Reported measurements

composition, source, activation energy of diffusion [kcal/mol]
"Ce (polycrystal, δ, for Fe)", experimental, 7.7
"SiO2 (amorphous, silica glass, for H2O, 873 to 1473 K)", experimental, 18
"Co0.799Ni0.201 (for Co, 1363 to 1519 K)", experimental, 71
"V (from annealing out of vacancy loops in deformed crystals, for V, 973 to 1073 K)", experimental, 67
"Fe (Im-3m, polycrystal, α, paramagnetic, for Co, 1103 to 1161 K)", experimental, 62
"TiN (for N, 1273 to 1723 K)", experimental, 52
"Cr0.1Ni0.9 (polycrystal, for Ni, 1313 to 1548 K)", experimental, 70
"Ge (for Ge, 1053 to 1203 K)", experimental, 74
"U (γ, chemical diffusion, for Sr, 1073 to 1273 K)", experimental, 47
"Fe (Im-3m, polycrystal, δ, for Co, 1701 to 1794 K)", experimental, 61
"Fe (Fm-3m, γ (fcc), dilute, for H, 1173 to 1673 K)", experimental, 9.9
"Pb (125 C to melting point, for Ag)", experimental, 14
"Al (Fm-3m, fcc, 0.70 at% Si, for Si)", experimental, 32
"Ta (chemical diffusion, 0-1.13 at% O, for O, 973 to 1673 K)", experimental, 27
"Fe0.9947V0.0053 (polycrystal, γ, paramagnetic, for Fe, 1373 to 1573 K)", experimental, 69
"Li (polycrystal, for Li, 308 to 451 K)", experimental, 13
"Fe (Im-3m, α, δ, for N, 1023 to 1743 K)", experimental, 19
"Co0.494Ni0.506 (polycrystal, contains 0.1-0.2% Mg, for Ni, 1373 to 1623 K)", experimental, 61
"Ti (polycrystal, β, for Nb, 1273 to 1523 K)", experimental, 39
"Fe0.3Ni0.7 (γ, chemical interdiffusion, for Ni, 1273 to 1563 K)", experimental, 73
"Al (polycrystal, for Ce, 723 to 903 K)", experimental, 27
"Fe (Fm-3m, γ, at 1.0 wt% C, steels with minor impurities, for C, 1023 to 1523 K)", experimental, 33
"Ti (polycrystal, β, for C, 1373 to 1873 K)", experimental, 20
"CaAl2Si2O8 (anorthite, for Ar)", experimental, 56
"Co0.49Ni0.51 (polycrystal, paramagnetic region, for Co, 1173 to 1463 K)", experimental, 60
"Pu0.3Zr0.7 (εβ, intrinsic diffusion in a concentration gradient, for Zr, 973 to 1123 K)", experimental, 49
"Co0.938Ni0.062 (for Co, 1486 to 1641 K)", experimental, 73
"Ni0.75Sb0.25 (polycrystal, for Ni, 873 to 1273 K)", experimental, 16
"Cu (for H, 720 to 1200 K)", experimental, 9.3
"Ag0.564Mg0.436 (polycrystal, for Ag, 773 to 973 K)", experimental, 35
"U (polycrystal, β, for U, 973 to 1033 K)", experimental, 42
"Ag0.989Tl0.011 (polycrystal, for Ag, 913 to 1073 K)", experimental, 44